Laboratory data

In the laboratory, Be(NH2SO3)2 (at 589 nm, least principal value) shows a refractive index of 1.552.